Measured properties

According to lab measurements, Al2Cu (θ) has a density of 4.36 g/cm³.
According to lab measurements, NaCl (initial density of shock-wave samples) has a density of 2.16 g/cm³.